Reported measurements

Measurements on La0.7Ca0.3MnO3 (3p, Mn3+ component, for Mn) yield a core-level binding energy of 48.2 eV.
By experiment, one obtains for Zr (3d5/2, clean metal, for Zr) a core-level binding energy of 179 eV.
By experiment, one obtains for Mo2O5 (3d5/2, for Mo) a core-level binding energy of 231.6 eV.
Measurements on Se (3d, for Se) yield a core-level binding energy of 56 eV.